{"formula": "CdI2", "source": "experimental", "bulk modulus [GPa]": 17.4}
{"formula": "Ge (Fd-3m, diamond, adiabatic)", "source": "experimental", "bulk modulus [GPa]": 75}
{"formula": "Mg2SiO4 (isothermal, isotropic average, 700 K)", "source": "experimental", "bulk modulus [GPa]": 118.6}
{"formula": "ZnAl2O4", "source": "experimental", "bulk modulus [GPa]": 201.7}
{"formula": "LiCl (Fm-3m, rock salt, isothermal, 295 K)", "source": "experimental", "bulk modulus [GPa]": 29.53}
{"formula": "Co (hcp, extrapolated to 0 K, 0 K)", "source": "experimental", "bulk modulus [GPa]": 196}
{"formula": "Cu (fcc, low-temperature limit)", "source": "experimental", "bulk modulus [GPa]": 142.03}
{"formula": "SrO (polycrystal, cubic, polycrystal average from single-crystal data, 293 K)", "source": "experimental", "bulk modulus [GPa]": 82}